Experimental results

[measured] Ti (at 1000 nm): refractive index = 3.3
[measured] Fe3(PO4)2(H2O)8 (at 589 nm, vivianite, natural mineral, middle principal value): refractive index = 1.6
[measured] KNO3 (at 687 nm, orthorhombic, least principal value): refractive index = 1.3328
[measured] Al (at 488 nm): refractive index = 0.73
[measured] CaB3O3(OH)5(H2O)4 (P21/m, at 589 nm, inyoite, least principal value): refractive index = 1.493
[measured] FeCs(SO4)2(H2O)12 (at 589 nm, 298 K): refractive index = 1.4839
[measured] Zn4(Si2O7)(OH)2(H2O) (at 589 nm, hemimorphite, single value): refractive index = 1.62
[measured] GaAs (at 619.9 nm, pseudo-optical function, no overlayer correction): refractive index = 3.878
[measured] Fe3(PO4)2(H2O)8 (at 589 nm, vivianite, greatest principal value): refractive index = 1.629
[measured] YF3 (film, at 600 nm, polycrystalline film, average index): refractive index = 1.571
[measured] Ca2(UO2)3O2(PO4)2(H2O)7 (Pbca, at 589 nm, phurcalite, middle principal value): refractive index = 1.73
[measured] Ca2(HPO4)(SO4)(H2O)4 (Cc, at 589 nm, ardealite, greatest principal value): refractive index = 1.546